Measured properties

composition & method & Debye temperature [K] \\
\hline
FeAl2O4 (Fd-3m, spinel, elastic, 298 K) & experiment & 694 \\
Pb (limit T to 0 K, calorimetric) & experiment & 107 \\
B4C (calorimetric) & experiment & 1370 \\
VB2 (low temperature, acoustic modes only convention, calorimetric) & experiment & 810 \\